## KH2PO4 (at 633 nm, tetragonal -42m, in the basal plane)
Lab-measured results
refractive index: 1.5074

## Be3Al2Si6O18 (P6/mcc, at 589 nm, beryl, synthetic emerald, Cr-doped, in the basal plane)
Lab-measured results
refractive index: 1.563

## NaCl (at 760 nm)
Lab-measured results
refractive index: 1.537

## BaZnF4 (at 1060 nm, along c)
Lab-measured results
refractive index: 1.514

## (NH4)3UO2F5 (at 589 nm, anisotropic crystal)
Lab-measured results
refractive index: 1.495

## Mg2Al4Si5O18 (cordierite, approximate mean index)
Lab-measured results
refractive index: 1.54

## CaMgSi2O6 (at 589 nm, diopside, middle principal value)
Lab-measured results
refractive index: 1.687

## BeAl2O4 (at 633 nm, Cr-doped, along b)
Lab-measured results
refractive index: 1.747

## Bi4Ge3O12 (at 850 nm)
Lab-measured results
refractive index: 2.07

## Ca4Fe2Si6O15(OH)6 (at 589 nm, tungusite, in the basal plane)
Lab-measured results
refractive index: 1.568

## NaHSi2O5(H2O) (Fdd2, at 589 nm, grumantite, least principal value)
Lab-measured results
refractive index: 1.494

## HIO3 (at 650 nm, α, middle principal value)
Lab-measured results
refractive index: 1.9571

## Fe3(PO4)2(H2O)8 (C2/m, at 589 nm, vivianite, middle principal value)
Lab-measured results
refractive index: 1.6042

## CaMg(CO3)2 (R-3, at 589 nm, dolomite, along c)
Lab-measured results
refractive index: 1.5115

## Al2Si2O5(OH)4 (P-1, at 589 nm, kaolinite, greatest principal value)
Lab-measured results
refractive index: 1.565

## La0.18Y1.82O3 (ceramic, at 5000 nm, cubic)
Lab-measured results
refractive index: 1.8703